- AsS (at 589 nm, realgar, middle principal value): refractive index (experimental) 2.7
- NaCl (Fm-3m, at 589.32 nm, rock salt, in air): refractive index (experimental) 1.5
- SnO2 (P42/mnm, at 589 nm, cassiterite, least principal value): refractive index (experimental) 2
- Ni (at 193.7 nm): refractive index (experimental) 1